According to lab measurements, CsI (nominal value for 0.25-60 um passband) has a refractive index of 1.7.
In the laboratory, RbF (Fm-3m, at 589 nm, halite type) shows a refractive index of 1.394.
In the laboratory, BaO (at 589.3 nm, 293 K) shows a refractive index of 1.98.
According to lab measurements, TiO2 (film) has a refractive index of 2.55.
In the laboratory, Se (amorphous, red amorphous) shows a refractive index of 2.92.
In the laboratory, K2Mg(SO4)2(H2O)6 (P21/c, at 589 nm, picromerite, least principal value) shows a refractive index of 1.4607.
According to lab measurements, Y0.99Nd0.01VO4 (I41/amd, at 1064 nm, zircon, Nd-doped, nominally 1 at%, in the basal plane) has a refractive index of 1.958.
According to lab measurements, SiO2 (amorphous, film, visible region, evaporated film) has a refractive index of 1.46.